{"formula": "UP0.72S0.28", "source": "experimental", "Curie temperature [K]": 109}
{"formula": "Co0.699Ti0.301 (P63/mmc, MgNi2 type)", "source": "experimental", "Curie temperature [K]": 33}
{"formula": "Fe12Mn4Er2Al (P63/mmc, Th2Ni17 type, approximate)", "source": "experimental", "Curie temperature [K]": 230}
{"formula": "(Fe0.5Ni0.5)83P17 (amorphous, melt-spun ribbon, glassy state)", "source": "experimental", "Curie temperature [K]": 483}
{"formula": "La0.67Ba0.22Sr0.11Mn0.7Fe0.3O3 (Pnma, orthorhombic perovskite)", "source": "experimental", "Curie temperature [K]": 80}
{"formula": "MnBi (film, normal phase)", "source": "experimental", "Curie temperature [K]": 623}
{"formula": "Pd0.8822Ni0.1178", "source": "experimental", "Curie temperature [K]": 177}
{"formula": "EuO (insulating, y about 0.000 in Eu(1+y)O)", "source": "experimental", "Curie temperature [K]": 69.2}
{"formula": "ScFe2 (P63/mmc, polycrystal, C14 MgZn2 type)", "source": "experimental", "Curie temperature [K]": 545}
{"formula": "Fe40Ni40B20 (amorphous)", "source": "experimental", "Curie temperature [K]": 692}
{"formula": "Tm (hcp, approximate; transition from c-axis-modulated antiferromagnet to ferrimagnet on cooling)", "source": "experimental", "Curie temperature [K]": 32}
{"formula": "Fe80Zr20 (amorphous, bulk ordering temperature, vapour-quenched alloy)", "source": "experimental", "Curie temperature [K]": 250}